Values from experiment

Mn2GeO4 (β, modified spinel, quenched from high pressure) was studied experimentally, and its unit cell equals a = 6.025 Å, b = 12.095 Å, c = 8.752 Å.
BaLi0.5Re0.5O3 (perovskite, pseudocubic subcell, cube root of volume per formula unit) was studied experimentally, and its unit cell equals a = 4.059 Å.
GaN was studied experimentally, and its unit cell equals a = 3.19 Å, c = 5.189 Å.
NaCl (Fm-3m, powder, halite) was studied experimentally, and its unit cell equals a = 5.62 Å.